V₃B₂ is a metal (Eg = 0 eV). V₃Ni has no band gap: it is a metal.